formula & method & unit cell \\
\hline
CuS & experiment & a = 3.8 Å, c = 16.43 Å \\